(NH4)4P2O7(H2O)1 (at 589 nm, monoclinic, greatest principal value) was studied experimentally, and its refractive index equals 1.5.
Ca5(PO4)3F (at 589 nm, fluorapatite, natural mineral, colorless, Sweden, along c) was studied experimentally, and its refractive index equals 1.6.
Al2Si4O10(OH)2 (at 589 nm, pyrophyllite, least principal value) was studied experimentally, and its refractive index equals 1.6.
Al(UO2)3(PO4)2O(OH)(H2O)7 (P21/c, at 589 nm, upalite, least principal value) was studied experimentally, and its refractive index equals 1.6.
As measured, KH2PO4 (I-42d, at 589 nm, tetragonal, along c) is found to have a refractive index of 1.5.
As measured, K3Co(NO2)6 is found to have a refractive index of 1.7.
As measured, NaF (average index) is found to have a refractive index of 1.3.
SnO2 (P42/mnm, at 589 nm, cassiterite, greatest principal value) was studied experimentally, and its refractive index equals 2.1.